Reported measurements

Experiment gives RbVF4(H2O)2 (approximate value common to the series, for V, 298 K) an effective paramagnetic moment of 2.8 μB.
Experiments find that TbB6 (for Tb) has an effective paramagnetic moment of 9.4 μB.
Experiments find that TmBa2Cu3O6.07 (tetragonal, vacuum annealed, oxygen-deficient, for Tm) has an effective paramagnetic moment of 7.7 μB.
Experiment gives Ba2CrO4 (for Cr) an effective paramagnetic moment of 2.8 μB.
Experiments find that FeCl2 (CdCl2 type, for Fe) has an effective paramagnetic moment of 5.4 μB.
Experiment gives CsO3 (per O3- radical anion, 250 K) an effective paramagnetic moment of 1.7 μB.
Experiment gives K3Mn(CN)6 (low spin, for Mn, 80 K) an effective paramagnetic moment of 3.1 μB.
Experiment gives GdFe4P12 (Im-3, filled skutterudite, Curie-Weiss fit, per formula unit, for Gd) an effective paramagnetic moment of 8.2 μB.
Experiment gives NaO2 (Fm-3m, NaCl type, per O2- superoxide anion, room-temperature phase, for O) an effective paramagnetic moment of 2 μB.
Experiments find that Ni(NH3)6Cl2 (for Ni) has an effective paramagnetic moment of 3.1 μB.
Experiments find that NdRu4Sb12 (Im-3, filled skutterudite, Curie-Weiss fit above 50 K, for Nd) has an effective paramagnetic moment of 3.5 μB.
Experiment gives Nd (powder, from chi*T at this temperature, for Nd, 293 K) an effective paramagnetic moment of 3.6 μB.
Experiments find that CePtAl2 (Cmcm, polycrystal, MgCuAl2 type, for Ce) has an effective paramagnetic moment of 2.5 μB.
Experiment gives Fe2(SO4)3 (for Fe, 65 to 300 K) an effective paramagnetic moment of 5.8 μB.
Experiment gives YbNiGa (for Yb) an effective paramagnetic moment of 4.5 μB.
Experiment gives Ho2O3 (apparent moment at room temperature, for Ho, 298 K) an effective paramagnetic moment of 10 μB.